Values from experiment

Sn (β, for Cu, along a, 398 K) by measurement -> diffusion coefficient 1.1e-07 cm²/s
Ge (for As, 923 K) by measurement -> diffusion coefficient 4.8e-13 cm²/s